Experimental results

Measurements on ZnSb (orthorhombic, transverse) yield an electron mass of 0.146 m_e.
By experiment, one obtains for CdTe (F-43m, zincblende, 298 K) an electron mass of 0.096 m_e.
By experiment, one obtains for CdS an electron mass of 0.165 m_e.
By experiment, one obtains for Si (Fd-3m, diamond, density-of-states, 300 K) an electron mass of 1.1 m_e.
By experiment, one obtains for ZnTe (cubic) an electron mass of 0.12 m_e.
By experiment, one obtains for Ti0.94Nb0.06O2 (I41/amd, film, anatase, Drude fit, degenerately Nb-doped, epitaxial (012) film, along a) an electron mass of 0.6 m_e.
Measurements on AlSb (density-of-states, 298 K) yield an electron mass of 0.92 m_e.
Measurements on PbTe (Fm-3m, NaCl type, transverse, 300 K) yield an electron mass of 0.02 m_e.
Measurements on SnO2 (along a) yield an electron mass of 0.3 m_e.
Measurements on ZnO (averaged effective mass) yield an electron mass of 0.27 m_e.
Measurements on InSb (4e+16 carriers per cm³, n-type, liquid-nitrogen temperature, 77 K) yield an electron mass of 0.019 m_e.
Measurements on HgSe (4e+18 carriers per cm³) yield an electron mass of 0.044 m_e.
Measurements on Si (4 K) yield an electron mass of 1.1 m_e.
Measurements on GaN (β, Γ conduction band minimum) yield an electron mass of 0.15 m_e.
By experiment, one obtains for In2Te3 (α, density-of-states) an electron mass of 0.7 m_e.
By experiment, one obtains for HgTe (F-43m, zincblende, at k = 0) an electron mass of 0.027 m_e.
By experiment, one obtains for PbTe (fcc, transverse) an electron mass of 0.024 m_e.
Measurements on InP yield an electron mass of 0.0789 m_e.
By experiment, one obtains for ZnS an electron mass of 0.2 m_e.
Measurements on Ge (heavily As-doped n-type) yield an electron mass of 0.15 m_e.
By experiment, one obtains for PbSe (Fm-3m, NaCl type, longitudinal, 4.2 K) an electron mass of 0.07 m_e.
Measurements on ZnSb (Pbca, orthorhombic, transverse) yield an electron mass of 0.146 m_e.
Measurements on Ge (Fd-3m, diamond, longitudinal, 300 K) yield an electron mass of 1.6 m_e.
By experiment, one obtains for Si (density-of-states, including all equivalent conduction band minima, 300 K) an electron mass of 1.08 m_e.